formula, source, Debye temperature [K]
NaCl, experimental, 330
"Ce (β (double hcp), calorimetric, 0 K)", experimental, 146
"Cs (bcc, low-temperature value)", experimental, 40
"Zn (P63/mmc, hcp)", experimental, 253
"Na (Im-3m, bcc, from elastic data, elastic)", experimental, 164
"Au (from T^3 law near 0 K, calorimetric)", experimental, 162
Nb0.4Mo0.6 (bcc), experimental, 429
Cu (measured at about half the Debye temperature), experimental, 343